BaCdGeS4 (Eg = 2.58 eV) is a semiconductor.

The conduction band of CsCdYSe3 lies 2.54 eV above its valence band.